Values from experiment

According to lab measurements, SiC (reinforcement particles) has a linear thermal expansion coefficient of 3.4 10⁻⁶/K.

In the laboratory, Al18B4O33 (298 to 1273 K) shows a linear thermal expansion coefficient of 4.2 10⁻⁶/K.

In the laboratory, Zr2O(PO4)2 (β, mean linear) shows a linear thermal expansion coefficient of 1.5 10⁻⁶/K.

In the laboratory, U (α, along [001], 298 to 923 K) shows a linear thermal expansion coefficient of 34.2 10⁻⁶/K.

In the laboratory, Sc (α (hcp), average, 673 K) shows a linear thermal expansion coefficient of 11.4 10⁻⁶/K.

According to lab measurements, TiO2 (mean) has a linear thermal expansion coefficient of 8.5 10⁻⁶/K.

According to lab measurements, ZnO (P63mc, wurtzite, along a, 1073 K) has a linear thermal expansion coefficient of 8.25 10⁻⁶/K.

In the laboratory, Si (250 K) shows a linear thermal expansion coefficient of 2.11 10⁻⁶/K.

In the laboratory, Al2SiO5 (andalusite, along b, 300 K) shows a linear thermal expansion coefficient of 8.1 10⁻⁶/K.

In the laboratory, SiC (cubic) shows a linear thermal expansion coefficient of 5.12 10⁻⁶/K.

According to lab measurements, Fe2TiO5 (orthorhombic, along c, 293 to 1293 K) has a linear thermal expansion coefficient of 16.3 10⁻⁶/K.

According to lab measurements, Si (Fd-3m, diamond structure, not heavily doped, 300 K) has a linear thermal expansion coefficient of 2.57 10⁻⁶/K.

In the laboratory, Al3Fe (293 K) shows a linear thermal expansion coefficient of 11.4 10⁻⁶/K.

In the laboratory, Cu (approximate mean, ordinary or slightly elevated temperatures) shows a linear thermal expansion coefficient of 17 10⁻⁶/K.

In the laboratory, La2O2S (P-3m1, hexagonal, in the basal plane) shows a linear thermal expansion coefficient of 3 10⁻⁶/K.

In the laboratory, Li (293 K) shows a linear thermal expansion coefficient of 46.6 10⁻⁶/K.

In the laboratory, Cs (mean value, solid below melting point) shows a linear thermal expansion coefficient of 97 10⁻⁶/K.

According to lab measurements, H2 (P63/mmc, hcp, normal hydrogen (75% ortho), in equilibrium with vapour, in the basal plane, 5 K) has a linear thermal expansion coefficient of 235 10⁻⁶/K.

According to lab measurements, SiC (ceramic, pressureless sintered) has a linear thermal expansion coefficient of 4 10⁻⁶/K.

According to lab measurements, CaO (298 K) has a linear thermal expansion coefficient of 9.7 10⁻⁶/K.

In the laboratory, Zr (α, relative to length at 0 C, in the basal plane) shows a linear thermal expansion coefficient of 5.145 10⁻⁶/K.

In the laboratory, ZrO2 (monoclinic, approximate) shows a linear thermal expansion coefficient of 8 10⁻⁶/K.

In the laboratory, BeO (P63mc, zincite type, mean coefficient on heating, labelled alpha-1000; bulk linear, not along one axis) shows a linear thermal expansion coefficient of 8.4 10⁻⁶/K.

In the laboratory, Y (P63/mmc, hcp, in the basal plane) shows a linear thermal expansion coefficient of 6.2 10⁻⁶/K.